Values from experiment

Gd (P63/mmc, hcp, 298 K) by measurement -> resistivity 131 μΩ cm
Au (Fm-3m, fcc, 298 K) by measurement -> resistivity 2.22 μΩ cm
Au by measurement -> resistivity 2.214 μΩ cm
Cu0.6831Ni0.3169 (400 K) by measurement -> resistivity 36.89 μΩ cm
W (bcc, 2000 K) by measurement -> resistivity 55.7 μΩ cm
Ga (orthorhombic, along b, 293.15 K) by measurement -> resistivity 7.85 μΩ cm
Mg0.991Al0.009 (alloy, composition converted from wt%, 300 K) by measurement -> resistivity 6.37 μΩ cm
C (graphite, highly ordered pyrolytic graphite, along a) by measurement -> resistivity 40 μΩ cm
LaS1.376 (cation-deficient R3-xS4 phase, metallic conduction, 773 K) by measurement -> resistivity 900 μΩ cm
Ta0.98O0.02 (oxygen in solution in Ta, from smoothed data, 273 K) by measurement -> resistivity 25.6 μΩ cm
Pt0.892Rh0.108 (thermocouple alloy, 6 wt% Rh) by measurement -> resistivity 18.5 μΩ cm
Np (residual resistivity subtracted, 295 K) by measurement -> resistivity 118.5 μΩ cm
Ga (orthorhombic (mmm), along c, 298 K) by measurement -> resistivity 50.5 μΩ cm
Al69.4Pd21.2Re9.4 (icosahedral quasicrystal, 298 K) by measurement -> resistivity 10500 μΩ cm
Cu (residual resistivity subtracted, 100 K) by measurement -> resistivity 0.35 μΩ cm
HfGe2 by measurement -> resistivity 58.7 μΩ cm
Y (P63/mmc, α, hcp, along c, 298 K) by measurement -> resistivity 35 μΩ cm
Co2Si (film, typical value for thermally formed silicide) by measurement -> resistivity 70 μΩ cm
Na0.082Pb0.918 (573 K) by measurement -> resistivity 81.3 μΩ cm
Pt0.678Rh0.322 (annealed) by measurement -> resistivity 20 μΩ cm
Co70.5Fe4.5Si10B15 (amorphous, 298 K) by measurement -> resistivity 147 μΩ cm
Pt (1673 K) by measurement -> resistivity 50.5 μΩ cm
Lu by measurement -> resistivity 55 μΩ cm
Os by measurement -> resistivity 8.33 μΩ cm